Values from experiment

By experiment, one obtains for HfO2 (approximate, with Si, HfO2's edge is higher) a size of the conduction band offset of 1.5 eV. Measurements on In0.53Ga0.47As (with InP, InP's edge is higher) yield a size of the conduction band offset of 0.23 eV.